When GeO2 (P42/mnm, argutite (rutile structure), isothermal, pressure derivative assumed 4) is measured, the bulk modulus is 265 GPa.
Researchers measured CaSnO3 (Pnma, GdFeO3-type perovskite, isothermal, from high-pressure compression) and found that its bulk modulus is 163 GPa.
Researchers measured Ge and found that its bulk modulus is 77.8 GPa.
Researchers measured CsBr (298 K) and found that its bulk modulus is 14.2 GPa.
Researchers measured AgI and found that its bulk modulus is 24 GPa.
Researchers measured InAs (from single-crystal elastic constants, 293 K) and found that its bulk modulus is 57.9 GPa.
When Si (measurement temperature between 1 and 300 K) is measured, the bulk modulus is 98.8 GPa.
When NaNO3 (nitratine, adiabatic, 298 K) is measured, the bulk modulus is 28.2 GPa.
Researchers measured MgSiO3 (Pnma, bridgmanite, isothermal) and found that its bulk modulus is 256 GPa.
When EuCu2Si2 (polycrystal, derived from Rayleigh wave modulus as 2 c_R, relation checked by LA phonon velocity, 298 K) is measured, the bulk modulus is 108 GPa.
When KF (from single-crystal elastic constants, 200 K) is measured, the bulk modulus is 33.4 GPa.
When PbO2 (II) is measured, the bulk modulus is 141 GPa.
Researchers measured Ce (α) and found that its bulk modulus is 29 GPa.
Researchers measured Cu2Mg and found that its bulk modulus is 88 GPa.
When BaTiO3 is measured, the bulk modulus is 139 GPa.
When LaCO3F (bastnäsite) is measured, the bulk modulus is 105 GPa.
Researchers measured BeO (ground-state structure, not zinc-blende) and found that its bulk modulus is 224.4 GPa.
Researchers measured SrTiO3 (Pm-3m, perovskite) and found that its bulk modulus is 179 GPa.
When MgF2 (P42/mnm, rutile, isothermal, K' fixed at 5.1, 298 K) is measured, the bulk modulus is 97.1 GPa.
Researchers measured KCl (Fm-3m, rocksalt, isothermal, from compiled elastic constants, 298 K) and found that its bulk modulus is 17.35 GPa.
When W (reciprocal of measured compressibility, 298 K) is measured, the bulk modulus is 340 GPa.
Researchers measured Si and found that its bulk modulus is 98.85 GPa.
Researchers measured Al2O3 (trigonal, Reuss value from single-crystal elastic constants, 298 K) and found that its bulk modulus is 254.2 GPa.
When GaSb (isothermal, 298 K) is measured, the bulk modulus is 56.14 GPa.
Researchers measured AlAs and found that its bulk modulus is 78.1 GPa.
Researchers measured BN (cubic) and found that its bulk modulus is 370 GPa.
When Pd (measurement temperature between 1 and 300 K) is measured, the bulk modulus is 180.8 GPa.
When BeS is measured, the bulk modulus is 105 GPa.
When TmTe (from (c11+2c12)/3, 300 K) is measured, the bulk modulus is 38 GPa.
When GaN (recommended rounded value) is measured, the bulk modulus is 200 GPa.
When Si3N4 (ceramic, β, isotropic polycrystal) is measured, the bulk modulus is 215 GPa.
Researchers measured Na (298 K) and found that its bulk modulus is 6.13 GPa.